KMnF4 (monoclinic, 298 K) by measurement -> unit cell a = 7.7 Å
Rb3Mn2F7 (I4/mmm, Sr3Ti2O7 type) by measurement -> unit cell a = 4.22 Å, c = 22.26 Å
Ti (P63/mmc, powder, hcp, cold-pressed powder, residual stress) by measurement -> unit cell a = 2.92 Å, c = 4.67 Å
(NH4)3CrF6 (powder, cubic) by measurement -> unit cell a = 9.01 Å